NiO (film, ultrathin, 20 monolayers on MgO) by measurement -> Néel temperature 470 K
CoO (NaCl structure) by measurement -> Néel temperature 289 K